Laboratory data

[experimental] Pt0.68Rh0.32 (composition converted from 20 wt% Rh, 293 to 1273 K): linear thermal expansion coefficient = 10.3 10⁻⁶/K
[experimental] SiO2 (amorphous, SRM739 fused silica, 1000 K): linear thermal expansion coefficient = 0.37 10⁻⁶/K
[experimental] Nb2AlC (along c): linear thermal expansion coefficient = 6.8 10⁻⁶/K
[experimental] Al6Si2O13 (mullite, approximate mean value, 273 to 1273 K): linear thermal expansion coefficient = 5.3 10⁻⁶/K